formula	unit cell (experimental)
Cr2As (P4/nmm, Cu2Sb type)	a = 3.592 Å, c = 6.344 Å
Gd3Sc2Ga3O12 (Ia-3d, garnet)	a = 12.544 Å
Na2B4O5(OH)4(H2O)2.667 (R32, tincalconite, 291 K)	a = 11.14 Å, c = 21.207 Å
PrCo2Ga (PrCo2Ga type)	a = 5.021 Å, b = 4.043 Å, c = 6.86 Å